Experimental results

formula & method & ferroelectric Curie temperature [K] \\
\hline
SbSI (approximate, first-order transition) & experiment & 290 \\
(NH4)2BeF4 (transition from intermediate, presumed incommensurate phase) & experiment & 176 \\
RbH2PO4 (KDP type) & experiment & 147 \\
KNbO3 (orthorhombic) & experiment & 691 \\
Bi0.665Dy0.035Pb0.3Fe0.85Nb0.15O3 (R3c, ceramic, rhombohedrally distorted perovskite, slightly frequency-dependent, relaxor-like peak; tentative assignment) & experiment & 760 \\
BaMn0.01Ti0.99O3 (ceramic, perovskite) & experiment & 385 \\
PbCuSO4(OH)2 (approximate; coincides with magnetic transition; polarisation along a') & experiment & 2.8 \\
SbSI (first-order transition, approximate) & experiment & 293 \\
Co3B7O13Br (boracite, cubic -43m to orthorhombic mm2 transition) & experiment & 458 \\
NH4LiSO4 & experiment & 460 \\
KSr2Nb5O15 & experiment & 433 \\
Pb(Fe0.5Nb0.5)O3 & experiment & 387 \\